{"formula": "Sn (tetragonal, adiabatic, 378 K)", "source": "measured", "elastic constant C11 [GPa]": 73.4}
{"formula": "Th (298 K)", "source": "measured", "elastic constant C11 [GPa]": 77}
{"formula": "BaF2 (Fm-3m, fluorite)", "source": "measured", "elastic constant C11 [GPa]": 90.1}
{"formula": "LiF (295 K)", "source": "measured", "elastic constant C11 [GPa]": 113.6}